H2O (ice, frozen, guide value) by measurement -> thermal conductivity 2.2 W/(m K)
Ga2O3 (β, undoped, along [010], 298 K) by measurement -> thermal conductivity 25 W/(m K)
W (bcc, 293 K) by measurement -> thermal conductivity 188 W/(m K)
Al2O3 (ceramic, 400 K) by measurement -> thermal conductivity 27 W/(m K)
Dy (along c, 200 K) by measurement -> thermal conductivity 10 W/(m K)
Ni (nominal value, 300 K) by measurement -> thermal conductivity 92 W/(m K)
AlN (ceramic, CaO-doped sintered substrate, no visible second phase) by measurement -> thermal conductivity 208 W/(m K)
CrSi2 (298 K) by measurement -> thermal conductivity 8 W/(m K)